Values from experiment

When C (film, diamond, donor, P 4e17 cm-3, for P) is measured, the defect level below the conduction band is 0.59 eV.

Researchers measured CuCNS (β, donor impurity band, optical absorption edge, approximate, for excess Cu) and found that its defect level below the conduction band is 2 eV.

When GaP (deep acceptor, Fe2+ (3d6) to Fe3+ (3d5), Ga site, optical threshold, for Fe) is measured, the defect level below the conduction band is 1.5 eV.

Researchers measured GaAs (-/-- transition, E1 trap, apparent activation energy, suggested identity, for As vacancy) and found that its defect level below the conduction band is 0.045 eV.

Researchers measured Si (for ZnCr pair) and found that its defect level below the conduction band is 0.1 eV.

Researchers measured Si (double donor, neutral Te0, doped to solubility limit, for Te) and found that its defect level below the conduction band is 0.2 eV.

Researchers measured FeSi2 (ceramic, low-temperature semiconducting phase, donor, Fe0.95Co0.05Si2, for Co) and found that its defect level below the conduction band is 0.0245 eV.

Researchers measured Si (double donor, ++/+, substitutional, for S) and found that its defect level below the conduction band is 0.6132 eV.

When Si (acceptor, approximate, for phosphorus-vacancy complex (E-centre)) is measured, the defect level below the conduction band is 0.4 eV.

Researchers measured GaAs (donor, for Te) and found that its defect level below the conduction band is 0.00589 eV.

Researchers measured Si (donor, neutral pair (0/+), for Se pair) and found that its defect level below the conduction band is 0.21 eV.

When InP (deep donor, approximate, for Ti) is measured, the defect level below the conduction band is 0.6 eV.

Researchers measured Ge (apparent enthalpy, irradiated n-type, for E-centre (donor-vacancy pair, Sb or P)) and found that its defect level below the conduction band is 0.37 eV.

Researchers measured GaP (one-electron center, thermal energy, for O, 293 K) and found that its defect level below the conduction band is 0.89 eV.

Researchers measured SiC (P63mc, 6H, donor, deeper of two levels, for P) and found that its defect level below the conduction band is 0.135 eV.

When Si (electron-irradiated, for oxygen-vacancy pair) is measured, the defect level below the conduction band is 0.169 eV.

When Si (for divacancy) is measured, the defect level below the conduction band is 0.41 eV.

Researchers measured CdTe (donor, for Te antisite on Cd) and found that its defect level below the conduction band is 0.75 eV.

Researchers measured Ge (double donor, second ionization level, for Te) and found that its defect level below the conduction band is 0.3 eV.

Researchers measured GaAs (double donor, first level (0/+), on-centre As on Ga site, for As antisite) and found that its defect level below the conduction band is 0.742 eV.

Researchers measured Si (for Ti-H complex) and found that its defect level below the conduction band is 0.31 eV.

Researchers measured Si (for Pt) and found that its defect level below the conduction band is 0.23 eV.

When InP (double acceptor, Ni2+/Ni+, n-type InP, for Ni) is measured, the defect level below the conduction band is 0.27 eV.

Researchers measured Si (approximate, for vacancy-arsenic pair) and found that its defect level below the conduction band is 0.4 eV.

When Si (oxygen donor, deeper level, for O) is measured, the defect level below the conduction band is 0.15 eV.

Researchers measured Ca2Si5N8 (2+ ground state, optical photoionization threshold, approximate, for Eu, 298 K) and found that its defect level below the conduction band is 3 eV.

Researchers measured Si (donor, one of two deep levels, for O) and found that its defect level below the conduction band is 0.16 eV.

When Si (interstitial, -/0 transition, emission activation energy, for C) is measured, the defect level below the conduction band is 0.12 eV.

Researchers measured Si (substitutional, for Co) and found that its defect level below the conduction band is 0.41 eV.

Researchers measured SiC (P63mc, film, 4H, acceptor, for V) and found that its defect level below the conduction band is 0.97 eV.

When Si (acceptor, (0/-), metastable, for interstitial carbon-substitutional phosphorus pair) is measured, the defect level below the conduction band is 0.38 eV.

When Si (S+ (singly ionised charge state) deep level, thermal emission activation energy, for S) is measured, the defect level below the conduction band is 0.53 eV.